Measured properties

Gd2Co17 | measured | saturation magnetisation 0.75 T
BaFe12O19 | measured | saturation magnetisation 0.45 T